Values from experiment

## TeO2 (long-wavelength limit, in the basal plane)
Lab-measured results
refractive index: 2.18

## Au (at 633 nm)
Lab-measured results
refractive index: 0.15